formula & method & Vickers hardness [GPa] \\
\hline
Al2O3 (ceramic, 0.98 N load, about 20 um grains) & experiment & 19.5 \\
Si ((100) face) & experiment & 11.5 \\